Sr₄Sc₂O₆Ni₂P₂ has no band gap: it is a metal.

CuGe₂P₃ is a semiconductor. Its band gap is about 0.9 eV.